Laboratory data

formula	shear modulus (measured) [GPa]
C (diamond, isotropic-solid value)	536
Al (polycrystal)	23.7
FeSiO3 (ferrosilite (orthorhombic pyroxene), isotropic average, 298 K)	52
Pt0.697Ir0.303 (1073 K)	79.3
KPb2Nb5O15 (orthorhombic, Hill average of single-crystal constants, adiabatic, 298 K)	44.3
SiO2 (α-quartz, isotropic average, 298 K)	44.3
NaCl (Fm-3m, rock salt, Hill average from single-crystal constants, 300 K)	14.76
Au (wire, 273 K)	26.2